Experimental results

formula	linear thermal expansion coefficient (experimental) [10⁻⁶/K]
CaHfO3 (1073 to 1573 K)	12.1
MgO (ceramic, 293 to 1273 K)	13.5
Si (film, polycrystalline silicon)	2.6
Al	23.58
Y2Si2O7 (P21/c, ceramic, γ, 300 to 1527 K)	3.9
Mg1.9Zn0.1Al4Si5O18 (hexagonal cordierite (indialite structure), along c, 298 to 1083 K)	-1.23
Al2O3 (ceramic, about 99.6% pure alumina substrate, 298 to 1073 K)	8.2
Ca6Th4(SiO4)6O2 (along a, 873 K)	10.7
Sn (body-centered tetragonal, 293 K)	23
BN (ceramic, graphite-like, hot-pressed, parallel to pressing direction, 294 to 1255 K)	7.51
Ag3Al (cubic, 298 K)	21.1
CaCO3 (calcite, along c, 273 to 353 K)	26.31
Cr3Si (Pm-3n, A15)	10.5
BN (pyrolytic, perpendicular to deposition direction, 298 to 373 K)	-2
B (293 K)	4.7
BaWO4 (along b)	8.9